Experiment gives Mn(NH4)2(SO4)2(H2O)6 (first principal value, monoclinic crystal) a static permittivity of 6.8.
Experiment gives CaF2 (fluorite, radio frequency, natural, Durham) a static permittivity of 6.3.
Experiment gives Sm0.5Li0.3Na0.2TiO3 (ceramic, at 10 GHz) a static permittivity of 75.
Experiments find that Bi2O3 (film, reactively sputtered) has a static permittivity of 38.